{"formula": "CaCoO3 (Pm-3m, cubic perovskite)", "source": "experimental", "unit cell": "a = 3.73 Å"}
{"formula": "Ni53Mn23.5Ga23.5 (polycrystal, 7M martensite, orthorhombic, melt-spun ribbon annealed 1 h at 973 K, 298 K)", "source": "experimental", "unit cell": "a = 6.07 Å, b = 5.79 Å, c = 5.54 Å"}
{"formula": "Cs3FeBr5 (I4/mcm, powder, Cs3CoCl5 type)", "source": "experimental", "unit cell": "a = 9.6 Å, c = 15.35 Å"}
{"formula": "Tm2S3 (Ia-3, θ, Mn2O3 type)", "source": "experimental", "unit cell": "a = 12.45 Å"}